Measured properties

According to lab measurements, La(Ni0.9Al0.1)13 has a saturation moment per atom of 0.0201 μB.

In the laboratory, SrFe12O19 (P63/mmc, magnetoplumbite) shows a saturation moment per atom of 0.644 μB.

In the laboratory, Sm2Fe17N3 (approximate value, 298 K) shows a saturation moment per atom of 1.59 μB.

In the laboratory, PrCo4B (P6/mmm, CeCo4B type) shows a saturation moment per atom of 0.85 μB.